Reported measurements

Experiment gives Se (polycrystal, trigonal, pressed annealed pellets, 93-96% dense, mainly bulk diffusion assumed, for S) an activation energy of diffusion of 27 kcal/mol.

Experiments find that Fe0.5Ni0.5 (γ, chemical interdiffusion, for Ni, 1273 to 1563 K) has an activation energy of diffusion of 75.7 kcal/mol.

Experiment gives Fe (γ, for Ni, 1203 to 1323 K) an activation energy of diffusion of 67 kcal/mol.

Experiment gives Ag (for Co, 1018 to 1216 K) an activation energy of diffusion of 59.9 kcal/mol.

Experiments find that Pb0.654Tl0.346 (polycrystal, for Tl, 479 to 596 K) has an activation energy of diffusion of 23.12 kcal/mol.

Experiment gives Ge (Fd-3m, diamond, for Ge, 1039 to 1201 K) an activation energy of diffusion of 68.5 kcal/mol.

Experiment gives Fe0.8959Mn0.1041 (polycrystal, for Mn, 983 to 1573 K) an activation energy of diffusion of 63.7 kcal/mol.

Experiment gives Au0.51Zn0.49 (β′ (ordered), for Zn, 701 to 923 K) an activation energy of diffusion of 34.6 kcal/mol.

Experiments find that Na2Si4O9 (amorphous, glass, self-diffusion, for Na, 573 to 773 K) has an activation energy of diffusion of 17.35 kcal/mol.

Experiment gives Ag0.5Au0.5 (for Au, 973 to 1273 K) an activation energy of diffusion of 44.1 kcal/mol.

Experiment gives Mo (polycrystal, for Ta, 1973 to 2423 K) an activation energy of diffusion of 83 kcal/mol.

Experiment gives Ti0.5U0.5 (γ, interdiffusion, for Ti, 1223 to 1348 K) an activation energy of diffusion of 42 kcal/mol.